Measured properties

composition	solid solubility (experimental) [per cm³]
Ge (maximum, for Ag, 1148 K)	1e+15
Si (maximum, for B, 1473 K)	2.5e+20
Si (intrinsic silicon, for Co, 973 K)	2e+11
InAs (for S, 973 K)	1.6e+20
Si (in Si regrown from Al-Si melt on cooling after firing, for Al)	5e+18
SiC (P63mc, (0001) face, 6H, silicon face, for B, 2498 K)	7e+19
Si (maximum As concentration, for As, 1073 K)	1.6e+20
SiC (P63mc, 6H, at above 2500 C, for Ga)	2.8e+19
SiC (P63mc, 6H, maximum, above 2500 C, for Be)	8e+20
CdTe (total Au, diffused, Cd pressure 0.15 atm, for Au, 1173 K)	6.6e+19
Si (interstitial, electrically active Mg in implanted and annealed layer, for Mg, 773 K)	1e+18
Si (equilibrium solubility limit, for Ga)	4.5e+19
Si (maximum, for Cr)	5e+15
InAs (Zn and Se together, Zn/Se = 3:1, for Zn+Se, 1173 K)	1.47e+21
Si (maximum, for Mn)	3.4e+16
InAs (codoped, Zn/S = 1:1, total Zn + S, for Zn + S, 1173 K)	2.2e+21